Laboratory data

[experimental] Ga0.1Al0.9PO4: elastic constant C14 = -13 GPa
[experimental] AlPO4 (berlinite): elastic constant C14 = -12 GPa